Laboratory data

formula	magnetic order (measured)
DyGa2 (hexagonal)	antiferromagnetic
Fe1.6Sn (P63/mmc, NiAs type (B8))	ferromagnetic
MnFeP0.45As0.55	ferromagnetic
HoCoO3 (Pnma)	antiferromagnetic
LiHoF4 (I41/a, scheelite, dipolar Ising, along c)	ferromagnetic
Eu0.8Y0.2MnO3 (powder, AFM-3 ground state, incommensurate spin modulation)	antiferromagnetic
Fe(OH)2 (P-3m1, CdI2 type)	antiferromagnetic
Rh2MnSn (Fm-3m, L2_1 Heusler)	ferromagnetic
CuFeO2 (delafossite, four-sublattice up-up-down-down)	antiferromagnetic
ZnCr2Se4 (spinel, helical spin structure)	antiferromagnetic
FeCl3	antiferromagnetic
Pr2Co7B3 (P6/mmm)	ferromagnetic
Pd0.32Pt0.18Mn0.50 (P4/mmm, L1_0)	antiferromagnetic
TmMn0.5Fe0.5O3 (P63cm, powder, hexagonal)	antiferromagnetic
TbEr2Al1.1Fe3.9O12 (garnet)	ferrimagnetic
FeS (F-43m, cubic B3, orthorhombic below TN)	antiferromagnetic
HoAl2	ferromagnetic
BaFe18O27 (W-type hexaferrite)	ferrimagnetic
Fe2O3 (hematite, weak parasitic ferromagnetism above Morin temperature)	antiferromagnetic
Eu3In2P4 (canted at low field, saturates at about 1 T)	antiferromagnetic
HoMnO3 (orthorhombic, mostly collinear spins)	antiferromagnetic
MnSe2 (Pa-3, pyrite, mixture of AF1 and AF3 ordering)	antiferromagnetic
Cr0.95Ni0.05Te (P63/mmc, polycrystal, NiAs type)	ferromagnetic
EuFe1.8Ni0.2As2 (Eu sublattice, Fe nonmagnetic)	ferromagnetic
Sm3Ni7B2 (P6/mmm)	ferromagnetic
Sm (complex structure)	antiferromagnetic
HoFe4P12 (Im-3, filled skutterudite)	ferromagnetic
DyAlGa (P6/mmm, AlB2 type)	antiferromagnetic
ZnCr2Se4 (helical)	antiferromagnetic
GdN (stoichiometric)	ferromagnetic
DyFe2Ge2	antiferromagnetic
Dy0.3Er0.7CrO3 (below 5.9 K; weakly ferromagnetic from 5.9 K to TN)	antiferromagnetic